According to lab measurements, TbCoSi3 (for Tb) has an effective paramagnetic moment of 9.3 μB. In the laboratory, PuCl3 (for Pu) shows an effective paramagnetic moment of 1 μB. According to lab measurements, ZnCr2O4 (spinel, approximate, for Cr) has an effective paramagnetic moment of 3.7 μB. According to lab measurements, VF3 (for V, 293 K) has an effective paramagnetic moment of 2.5 μB. According to lab measurements, Nb2Co4O9 (P-3c1, for Co) has an effective paramagnetic moment of 4 μB. According to lab measurements, GdFe4As12 (Im-3, filled skutterudite, for Gd) has an effective paramagnetic moment of 8.1 μB. In the laboratory, Sr2IrO4 (I41/acd, polycrystal, for Ir) shows an effective paramagnetic moment of 0.56 μB. According to lab measurements, Eu3S4 (for Eu, 298 K) has an effective paramagnetic moment of 5.2 μB. In the laboratory, Ba2NiF6 (tetragonal, from Curie-Weiss region, for Ni) shows an effective paramagnetic moment of 3.8 μB. According to lab measurements, GdAuGa (Pnma, TiNiSi type, for Gd) has an effective paramagnetic moment of 8.1 μB. In the laboratory, Ce0.075Co4Sb12 (filled skutterudite, for Ce) shows an effective paramagnetic moment of 1.8 μB. In the laboratory, LaMn0.5Ni0.5O3 (orthorhombic, average per Mn or Ni atom) shows an effective paramagnetic moment of 3.6 μB. According to lab measurements, Cr(NO3)3(H2O)9 (for Cr) has an effective paramagnetic moment of 3.4 μB. According to lab measurements, RbReF6 (for Re, 300 K) has an effective paramagnetic moment of 1.6 μB. In the laboratory, Y2Ni7 (for Ni) shows an effective paramagnetic moment of 0.63 μB. According to lab measurements, UPt3 (high-temperature Curie-Weiss fit, for U, along c) has an effective paramagnetic moment of 2.4 μB. According to lab measurements, MnNbO4 (P42/mnm, rutile, fit 78 to 295 K, for Mn) has an effective paramagnetic moment of 4.8 μB. According to lab measurements, AgPdF6 (approximate value, for Ag, 77 to 297 K) has an effective paramagnetic moment of 2 μB. In the laboratory, Gd67Co33 (amorphous, metallic glass, per Gd atom, Co contribution neglected, for Gd) shows an effective paramagnetic moment of 8.2 μB. According to lab measurements, EuBO3 (Van Vleck paramagnet, typically evaluated at 300 K, for Eu) has an effective paramagnetic moment of 3.4 μB. In the laboratory, V4O7 (above the metal-insulator transition, for V) shows an effective paramagnetic moment of 2.1 μB. In the laboratory, LaI2.42 (powder, from Curie-Weiss fit, per La2+ assuming 58% La2+, for La, 77 to 295 K) shows an effective paramagnetic moment of 1.4 μB. In the laboratory, Gd2PdSi3 (for Gd) shows an effective paramagnetic moment of 8 μB. In the laboratory, MgMnO3 (R-3, ilmenite, for Mn) shows an effective paramagnetic moment of 3.5 μB. In the laboratory, Tb0.6Gd0.4Al2 (average per rare-earth atom) shows an effective paramagnetic moment of 9.1 μB. According to lab measurements, ErPdSn (Pnma, TiNiSi type, for Er) has an effective paramagnetic moment of 9.5 μB. According to lab measurements, MnF4 (for Mn, 90 to 295 K) has an effective paramagnetic moment of 3.8 μB. In the laboratory, Ca2CoO3(CoO2)1.62 (above the 420 K spin-state transition, for Co) shows an effective paramagnetic moment of 2.8 μB. In the laboratory, UAs (for U) shows an effective paramagnetic moment of 3.5 μB. In the laboratory, Dy2(SO4)3(H2O)8 (for Dy) shows an effective paramagnetic moment of 10 μB. In the laboratory, Cr2O3 (approximate, above the Neel temperature, for Cr) shows an effective paramagnetic moment of 3.8 μB. In the laboratory, Ca12Mn19N23 (per formula unit, only 1 of 19 Mn carries a localized moment, for Mn) shows an effective paramagnetic moment of 2.7 μB.